Values from experiment

Na4B18O29(H2O)11 (given as specific gravity) by measurement -> density 1.903 g/cm³
Na4Sn3S8 (C2/c, monoclinic) by measurement -> density 3.23 g/cm³
BN (hexagonal, pyrolytic) by measurement -> density 2.17 g/cm³
CaCO3 (aragonite) by measurement -> density 2.947 g/cm³
AlAs (F-43m, zincblende, 298 K) by measurement -> density 3.7 g/cm³
Zn2TiO4 (cubic) by measurement -> density 5.12 g/cm³
Cr2As by measurement -> density 7.04 g/cm³
CaMgSi2O6 (diopside, specific gravity of gem mineral) by measurement -> density 3.29 g/cm³
MgCl2(H2O)6 (bischofite) by measurement -> density 1.56 g/cm³
Sb (rhombohedral, native mineral) by measurement -> density 6.7 g/cm³
Ca(ClO4)2(H2O)6 by measurement -> density 1.97 g/cm³
NiTe2 (P-3m1, powder, CdI2 type, pycnometric density) by measurement -> density 7.65 g/cm³